Reported measurements

By experiment, one obtains for GaP (Γ15 valence band to Γ1 conduction band, reflectivity) a smallest direct gap of 2.8 eV. By experiment, one obtains for Ga2O3 (Fd-3m, film, γ (spinel type), undoped) a smallest direct gap of 5.0 eV. Measurements on FeSi2 (film, β, epitaxial on Si(100), optical transmission, 10 K) yield a smallest direct gap of 0.93 eV. By experiment, one obtains for CdO (Fm-3m, rocksalt, optical band gap) a smallest direct gap of 2.3 eV. By experiment, one obtains for WSe2 (2H) a smallest direct gap of 1.73 eV. By experiment, one obtains for CdGa2Se4 (I-4, direct, photoconductivity) a smallest direct gap of 2.5 eV. Measurements on AlSb (F-43m, zincblende, 300 K) yield a smallest direct gap of 2.22 eV. By experiment, one obtains for GaSe (P-6m2, ε, from excitonic lineshape fit to absorption edge, E perpendicular to c, optical absorption, 300 K) a smallest direct gap of 2.03 eV. By experiment, one obtains for ZnGeP2 (I-42d, chalcopyrite, A transition, pseudodirect material, 300 K) a smallest direct gap of 2.37 eV. By experiment, one obtains for In2S3 (β, optical, 300 K) a smallest direct gap of 2.0 eV. By experiment, one obtains for Ag0.2In1.8Te2.8 (298 K) a smallest direct gap of 1.04 eV. Measurements on Si38C5N57 (film, nanocrystalline, band edge) yield a smallest direct gap of 4.66 eV. By experiment, one obtains for GaP a smallest direct gap of 2.75 eV. Measurements on Ga0.55Al0.45As (film, electroreflectance, 300 K) yield a smallest direct gap of 2.04 eV. By experiment, one obtains for AlAs (F-43m, zincblende) a smallest direct gap of 3.1 eV. By experiment, one obtains for GaP (F-43m, zincblende, 0 K) a smallest direct gap of 2.89 eV. By experiment, one obtains for AlSb (77 K) a smallest direct gap of 2.2 eV. Measurements on C (Fd-3m, diamond, direct gap at zone centre, reflectance) yield a smallest direct gap of 7.3 eV.